## Al (conductivity, 99% pure, 464.7 K)
Experimental results
resistivity: 4.63 μΩ cm

## Cs (DC)
Experimental results
resistivity: 20 μΩ cm

## NdNiO3 (film, 80 nm film on LSAT, 299 K)
Experimental results
resistivity: 600 μΩ cm

## Ba (300 K)
Experimental results
resistivity: 33 μΩ cm

## Sb (heading says room temperature, text says near 0 C)
Experimental results
resistivity: 39 μΩ cm

## Cu (pure material, conductivity, 273 K)
Experimental results
resistivity: 1.54 μΩ cm

## Na (371 K)
Experimental results
resistivity: 6.86 μΩ cm

## W0.951Re0.049 (powder-metallurgy alloy, composition converted from 5 wt% Re, 293 K)
Experimental results
resistivity: 11.1 μΩ cm

## Ni80Fe20 (film, electroplated)
Experimental results
resistivity: 20 μΩ cm

## NbC0.72 (cubic, 298 K)
Experimental results
resistivity: 144 μΩ cm

## Na (273 K)
Experimental results
resistivity: 4.26 μΩ cm

## Tl (195 K)
Experimental results
resistivity: 11.8 μΩ cm

## Ir (around room temperature)
Experimental results
resistivity: 4.7 μΩ cm

## Bi2Sr2CaCu2O8 (Tc about 87 K, in the basal plane, 100 K)
Experimental results
resistivity: 54 μΩ cm

## Th (273 K)
Experimental results
resistivity: 12 μΩ cm

## Fe0.011Ni0.989 (400 K)
Experimental results
resistivity: 12.8 μΩ cm

## Er (P63/mmc, hcp, 1273 K)
Experimental results
resistivity: 205 μΩ cm

## RuO2 (298 K)
Experimental results
resistivity: 40 μΩ cm

## Cd84Yb16 (quasicrystal, 298 K)
Experimental results
resistivity: 179.9 μΩ cm

## W (Im-3m, bcc, 1000 K)
Experimental results
resistivity: 24.3 μΩ cm

## C (P63/mmc, graphite, in the basal plane)
Experimental results
resistivity: 50 μΩ cm

## Ir (273 K)
Experimental results
resistivity: 4.65 μΩ cm

## Cu0.8701Pd0.1299 (300 K)
Experimental results
resistivity: 12.16 μΩ cm

## Y
Experimental results
resistivity: 52.6 μΩ cm

## NiAl (cubic)
Experimental results
resistivity: 22 μΩ cm

## Co (α, 293 K)
Experimental results
resistivity: 5.81 μΩ cm

## Cd (298 K)
Experimental results
resistivity: 6.8 μΩ cm

## Pt0.9Ir0.1 (alloy wire)
Experimental results
resistivity: 24 μΩ cm

## Sn (293 K)
Experimental results
resistivity: 12.8 μΩ cm

## Rh (298 K)
Experimental results
resistivity: 4.53 μΩ cm

## Pt (120 K)
Experimental results
resistivity: 4.18 μΩ cm

## Au (DC conductivity)
Experimental results
resistivity: 2.04 μΩ cm